Laboratory data

Tb (collinear, below the helical antiferromagnetic range) by measurement -> magnetic order ferromagnetic
Cr36Mn64 by measurement -> magnetic order antiferromagnetic